{"formula": "ZrAg (P4/nmm, B11)", "source": "lab-measured", "unit cell": "a = 3.471 Å, c = 6.603 Å"}
{"formula": "MnWO4 (huebnerite)", "source": "lab-measured", "unit cell": "a = 4.85 Å, b = 5.77 Å, c = 4.98 Å"}
{"formula": "Dy2Ni2Al (Mo2NiB2 type)", "source": "lab-measured", "unit cell": "a = 5.338 Å, b = 8.338 Å, c = 4.173 Å"}
{"formula": "Cr18Mo31Co51 (R phase)", "source": "lab-measured", "unit cell": "a = 10.9 Å, c = 19.34 Å"}
{"formula": "Li1.22Ag0.78ZnSnS4 (orthorhombic)", "source": "lab-measured", "unit cell": "a = 8.072 Å, b = 6.764 Å, c = 6.478 Å"}
{"formula": "La2O3 (P-3m1, A-type hexagonal, along c)", "source": "lab-measured", "unit cell": "c = 6.151 Å"}
{"formula": "Co2.51Fe0.49Sn2S2 (trigonal, hexagonal axes)", "source": "lab-measured", "unit cell": "a = 5.367 Å, c = 13.207 Å"}
{"formula": "MnP (B31)", "source": "lab-measured", "unit cell": "a = 5.917 Å, b = 5.26 Å, c = 3.173 Å"}